formula, source, static permittivity
"Ca5(PO4)3(OH) (film, hydroxyapatite, at 1 kHz, pulsed laser deposited, annealed at 823 K, 300 K)", experimental, 5.7
"HIO3 (at 1 kHz, along a, 298 K)", experimental, 7.5
"Ba2Ti8.95La0.025Ta0.025O20 (ceramic, microwave frequency)", experimental, 36
NaCl, experimental, 5.9
As2S3 (along c), experimental, 10.7
"CaCO3 (R-3c, calcite, at audio frequency, in the basal plane, 293 K)", experimental, 8.5
"Zr0.7Zn0.1Ta0.2TiO4 (ceramic, at 5 GHz)", experimental, 42.5
"EuO (cubic, bulk value)", experimental, 23.9
TlCl (at 2 MHz), experimental, 31.9
"TiTe3O8 (ceramic, cubic, microwave frequency, dense ceramic)", experimental, 50
"CuCl (F-43m, zincblende, at 9.4 GHz, 298 K)", experimental, 8.4
"AlN (ceramic, at 9.3 GHz, 298 K)", experimental, 8.3